Task: give the experimental result for GaAs (F-43m, zincblende, direct, high purity, 298 K).
Answer: band gap 1.42 eV

Task: give the experimental result for Bi12SiO20 (sillenite).
Answer: band gap 3.25 eV

Q: What band gap has been measured for BiSI?
A: 1.63 eV.

Q: What band gap has been measured for BaMgAl10O17?
A: 6.5 eV.

Q: What band gap has been measured for ZnTe (direct, low temperature)?
A: 2.39 eV.

Q: What band gap has been measured for PbI2 (2H)?
A: 2.53 eV.

Q: What band gap has been measured for SiC (P63mc, 6H, indirect; excitonic gap, free-exciton binding energy not added, photoluminescence, 2 to 4 K)?
A: 3.02 eV.

Task: give the experimental result for CaCu3Ti4O12 (indirect).
Answer: band gap 1.27 eV

Task: give the experimental result for GaAs (approximate, far from InAs dots in a heterostructure, scanning tunnelling spectroscopy).
Answer: band gap 1.4 eV

Task: give the experimental result for ZnO (P63mc, film, wurtzite).
Answer: band gap 3.28 eV

Task: give the experimental result for VO2 (monoclinic, semiconducting phase, 298 K).
Answer: band gap 0.65 eV

Task: give the experimental result for GaAs (direct, at zone centre, estimated for 0 K, 0 K).
Answer: band gap 1.52 eV

Q: What band gap has been measured for CdTe (approximate value)?
A: 1.6 eV.

Task: give the experimental result for PbS (rock salt, 300 K).
Answer: band gap 0.39 eV

Q: What band gap has been measured for BN (h-BN)?
A: 5.8 eV.

Q: What band gap has been measured for AlAs (indirect)?
A: 2.23 eV.

Task: give the experimental result for As (black arsenic, direct, bulk).
Answer: band gap 0.3 eV

Task: give the experimental result for GaSe (2H, indirect).
Answer: band gap 2.1 eV

Q: What band gap has been measured for CoGa2O4 (Fd-3m, spinel)?
A: 3.55 eV.

Task: give the experimental result for GaAs (direct).
Answer: band gap 1.45 eV

Task: give the experimental result for Ga0.90Al0.10As (300 K).
Answer: band gap 1.57 eV

Q: What band gap has been measured for MoSe2?
A: 1.1 eV.

Task: give the experimental result for ZnGeAs2 (direct, 298 K).
Answer: band gap 1.15 eV

Q: What band gap has been measured for Cu2Se (indirect, 300 K)?
A: 1.4 eV.